Values from experiment

[lab-measured] K2SrFe(NO2)6 (J2_1 or related cubic structure): unit cell = a = 10.32 Å
[lab-measured] K6MgO4 (P63mc, hexagonal): unit cell = a = 8.47 Å, c = 6.58 Å
[lab-measured] SiC (141R, hexagonal axes): unit cell = a = 3.079 Å, c = 355.04 Å
[lab-measured] TiH2 (face-centered cubic, hydrogen-rich phase, composition presumed TiH2): unit cell = a = 4.46 Å
[lab-measured] Na3As (P63/mmc, Na3As type): unit cell = a = 5.088 Å, c = 8.982 Å
[lab-measured] Er0.9Ni4.1B (298 K): unit cell = a = 14.87 Å, c = 6.931 Å
[lab-measured] Ba3Zn6(TeO6)(Si2O7)2 (monoclinic): unit cell = a = 15.975 Å, b = 11.505 Å, c = 5.142 Å
[lab-measured] LiVO2 (R-3m, hexagonal): unit cell = a = 2.841 Å, c = 14.75 Å
[lab-measured] Zn0.97Ti0.03O (P63mc, powder, wurtzite, nominal composition, Zn2TiO4 second phase reported in samples): unit cell = c = 5.217 Å
[lab-measured] Ta6S (monoclinic): unit cell = a = 14.158 Å, b = 5.284 Å, c = 14.789 Å
[lab-measured] RbBr (Fm-3m, NaCl type): unit cell = a = 6.892 Å
[lab-measured] Li2Cs4Ge2S5(S2)Cl2 (orthorhombic): unit cell = a = 7.146 Å, b = 14.299 Å, c = 19.844 Å
[lab-measured] InN: unit cell = a = 3.548 Å
[lab-measured] Bi2Sr2CuO6 (I4/mmm): unit cell = a = 3.796 Å
[lab-measured] Pr3InN (cubic): unit cell = a = 5.01 Å
[lab-measured] HfCr2 (P63/mmc, C14): unit cell = a = 5.067 Å, c = 8.237 Å
[lab-measured] Cr3P (I-4, Ni3P type): unit cell = a = 9.144 Å, c = 4.569 Å
[lab-measured] Fe2.5Cr0.5O4 (Fd-3m, spinel, 298 K): unit cell = a = 8.383 Å
[lab-measured] Mn (A6, face-centred tetragonal cell, 293 K): unit cell = a = 3.775 Å, c = 3.53 Å
[lab-measured] W2B (tetragonal): unit cell = c = 4.74 Å
[lab-measured] Pb14Ag5Sb21S48 (fizelyite): unit cell = a = 13.167 Å, b = 19.246 Å, c = 8.7 Å
[lab-measured] LaCrS3 (monoclinic): unit cell = a = 6 Å, b = 17.12 Å, c = 11.05 Å
[lab-measured] CeB6 (Pm-3m, CaB6 type, slightly off-stoichiometric, mean Ce0.99B6 or CeB5.84): unit cell = a = 4.141 Å
[lab-measured] V (Im-3m, bcc, matrix phase hosting hydride precipitates): unit cell = a = 3.032 Å